Laboratory data

compound	saturation magnetisation (lab-measured) [T]
MnBi (P63/mmc, α (low-temperature phase), 300 K)	0.91
Y3Fe5O12 (garnet, 293 K)	0.174
Gd0.21(Fe0.38Co0.62)0.79 (amorphous, film, evaporated film, 298 K)	0.22
La0.70Sr0.30MnO3 (298 K)	0.55
YbFeO3 (orthorhombically distorted perovskite)	0.0143
Co (0 K)	1.822
Ni0.5Zn0.5Al0.8Fe1.2O4 (spinel)	0.14
BaBi0.30(CoTi)1.2Fe9.30O19 (ceramic, M-type hexaferrite, bulk ceramic sintered at 900 C, not fully dense, fields up to 15 kOe, 298 K)	0.28749
Fe3Al (ordered superlattice)	1.4
Fe50Co50 (Permendur, nominal percent composition, 293 K)	2.4
Fe29Ni49P14B6Si2 (amorphous)	0.49
BaCo2Fe16O27 (W-type hexaferrite, 293 K)	0.427
Gd0.95Tb0.75Er1.3Al0.5Fe4.5O12 (Ia-3d, garnet)	0.0181
Fe0.1Zn0.9O (film, 28 nm thick, inkjet printed, 298 K)	0.0264
Fe (99.9% Fe)	2.16
Fe0.764Al0.236 (13 mass% Al)	1.2
FeCo	2.281
Ba2Mg2Fe12O22 (saturation flux density, 300 K)	0.15
Fe (99.95% pure)	2.14
Y3Ga0.6Fe4.4O12 (Ia-3d, garnet, 293 K)	0.085
Ni0.758Fe0.219Mo0.023 (75.5Ni-20.8Fe-3.7Mo by weight, slowly cooled)	0.85
(MnO)1.30(Fe2O3)1 (ceramic, sintered sphere, extrapolated to infinite field, 77 K)	0.628
Fe2O3 (γ, maghaemite, defect inverse spinel, approximate)	0.565
SmFeO3 (weak ferromagnetism of canted antiferromagnet, along easy axis, along a, 298 K)	0.0084